Researchers measured La(BO2)3 (α, monoclinic) and found that its monoclinic angle β is 94 °.

Researchers measured MnFe2(PO4)2(OH)2(H2O)8 (pseudolaueite) and found that its monoclinic angle β is 105 °.

When Cs0.5Cd0.75PS3(H2O)1.02 is measured, the monoclinic angle β is 107 °.

When (CdSO4)3(H2O)8 is measured, the monoclinic angle β is 97 °.

Researchers measured TlMo2P3O13 (β) and found that its monoclinic angle β is 107 °.

Researchers measured RbInP2O7 (NaFeP2O7 (I) type) and found that its monoclinic angle β is 105 °.

When Ca2Al(OH)6Cl(H2O)2 (Friedel's salt) is measured, the monoclinic angle β is 105 °.

Researchers measured BaGa2Ge2O8 (feldspar) and found that its monoclinic angle β is 115 °.

Researchers measured Rb2Mg(MoO4)2(H2O)2 (powder) and found that its monoclinic angle β is 111 °.

When AgPbSbS3 (freieslebenite, monoclinic) is measured, the monoclinic angle β is 92 °.

Researchers measured TlErSe2 (monoclinic) and found that its monoclinic angle β is 110 °.

When CaMgSi2O6 (diopside (clinopyroxene)) is measured, the monoclinic angle β is 105 °.